Values from experiment

When KCl (Fm-3m, at 589 nm, NaCl structure, 298 K) is measured, the refractive index is 1.4907.